What is the bandgap of Mo2Re? It has none, as it is a metal.

What is the bandgap of Cd2Re2O7? It has none, as it is a metal.